Mn (I-43m, α, A12, 253 to 273 K) by measurement -> linear thermal expansion coefficient 21.63 10⁻⁶/K
Be (253 to 373 K) by measurement -> linear thermal expansion coefficient 13 10⁻⁶/K
Na by measurement -> linear thermal expansion coefficient 63 10⁻⁶/K
SiC (298 to 373 K) by measurement -> linear thermal expansion coefficient 2.9 10⁻⁶/K